Reported measurements

formula, source, bulk modulus [GPa]
"MgSiO3 (perovskite, adiabatic, 298 K)", measured, 250